Experiments find that Re (P63/mmc, hcp) has a melting point of 3150 °C.